As measured, WRe3 (I-43m, α-Mn type) is found to have an electron–phonon coupling constant of 0.74.
Ag0.70Al0.30 was studied experimentally, and its electron–phonon coupling constant equals 0.3.
As measured, Nb0.118Mo0.313Ru0.398Rh0.071Pd0.100 (P63/mmc, hcp) is found to have an electron–phonon coupling constant of 0.63.
As measured, Be (empirical, from tunnelling or Tc measurements) is found to have an electron–phonon coupling constant of 0.24.
As measured, Zr70Pd30 (amorphous, derived from measured Tc and Debye temperature, McMillan) is found to have an electron–phonon coupling constant of 0.6.
Pb was studied experimentally, and its electron–phonon coupling constant equals 1.4.
Nb0.4Mo0.6 (bcc, from measured Tc with mu* = 0.13, McMillan) was studied experimentally, and its electron–phonon coupling constant equals 0.31.
As measured, Al (empirical value) is found to have an electron–phonon coupling constant of 0.39.
As measured, Nb0.062Mo0.251Re0.202Ru0.374Rh0.110 (P63/mmc, hcp) is found to have an electron–phonon coupling constant of 0.64.
As measured, Nb0.056Mo0.209Re0.294Ru0.344Rh0.097 (P63/mmc, hcp) is found to have an electron–phonon coupling constant of 0.61.
Nb0.055Mo0.301Re0.187Ru0.383Rh0.074 (hcp) was studied experimentally, and its electron–phonon coupling constant equals 0.62.
Pb0.65Bi0.35 (tunnelling) was studied experimentally, and its electron–phonon coupling constant equals 2.1.
As measured, NbSe2 (2H, from Fermi velocity renormalisation, typical of most Fermi crossings, CDW state, 10 K) is found to have an electron–phonon coupling constant of 0.85.
As measured, HfNbReTiZr (bcc, McMillan) is found to have an electron–phonon coupling constant of 0.69.
Ti (P63/mmc, hcp) was studied experimentally, and its electron–phonon coupling constant equals 0.54.
Ag (point-contact (transport-like) lambda, free-electron model) was studied experimentally, and its electron–phonon coupling constant equals 0.1.
(Mo0.4Ru0.6)80P20 (amorphous, from McMillan equation with mu* = 0.13, McMillan) was studied experimentally, and its electron–phonon coupling constant equals 0.65.
Ti (film, from relaxation rate using literature mean-square phonon frequency, 298 K) was studied experimentally, and its electron–phonon coupling constant equals 0.58.